{"formula": "CaSO4 (at 589 nm, anhydrite, natural fibrous mineral, greatest principal value)", "source": "experimental", "refractive index": 1.6}